| composition | unit cell, lab-measured |
|---|---|
| Al6Si2O13 (mullite (3:2)) | a = 7.553 Å, b = 7.686 Å, c = 2.886 Å |
| SrFe12O19 (P63/mmc, magnetoplumbite, along a) | a = 5.876 Å |
| Gd3Ga5O12 (Ia-3d, garnet, bulk) | a = 12.386 Å |
| NaCdMg2F7 (Fd-3m, pyrochlore) | a = 10.2 Å |